Measured properties

BaSO4 (barite, isotropic polycrystalline average) | experimental | shear modulus 22.3 GPa
Pd77.5Cu6Si16.5 (amorphous) | experimental | shear modulus 31.5 GPa
Fe0.95O (cubic, Hill average from single-crystal moduli, 298 K) | experimental | shear modulus 46.8 GPa
Ir (Fm-3m, A1 (fcc)) | experimental | shear modulus 208.88 GPa
Cu (polycrystal, cold-drawn pure copper) | experimental | shear modulus 48 GPa
Pb (approximate average value) | experimental | shear modulus 5 GPa
Ni67Al25Co8 (isotropic average from single-crystal elastic moduli) | experimental | shear modulus 49 GPa
Ca | experimental | shear modulus 7.4 GPa
TaC (300 K) | experimental | shear modulus 220 GPa
Cu (shear on (111) plane, along [11-2]) | experimental | shear modulus 30.8 GPa
TlCl | experimental | shear modulus 9.3 GPa
Cd (polycrystal, hexagonal) | experimental | shear modulus 21.6 GPa
As2S3 (amorphous) | experimental | shear modulus 6.1 GPa
Mg3Al2Si3O12 (Ia-3d, pyrope, garnet, 298 K) | experimental | shear modulus 89 GPa
Ba2YbAlO5 (ceramic) | experimental | shear modulus 44.3 GPa
SiO2 (quartz, AT-cut plate thickness shear, piezoelectrically stiffened, approximate) | experimental | shear modulus 29 GPa
Nb4AlC3 (ceramic, highly textured sample, along c) | experimental | shear modulus 153 GPa
CaCO3 (aragonite, isotropic average, 298 K) | experimental | shear modulus 38.5 GPa
UO2 (ceramic, typical ceramic) | experimental | shear modulus 80 GPa
Mg1.86Fe1.08Ca0.06Al2Si3O12 (garnet, 298 K) | experimental | shear modulus 94.9 GPa
CaFeSi2O6 (hedenbergite, isotropic aggregate value, 298 K) | experimental | shear modulus 61 GPa
Sm (α-Sm) | experimental | shear modulus 19.5 GPa
Al (polycrystal, Hill average of single-crystal elastic constants, 173.2 K) | experimental | shear modulus 27.5 GPa
Fe (maximum over crystal directions, 298 K) | experimental | shear modulus 115.8 GPa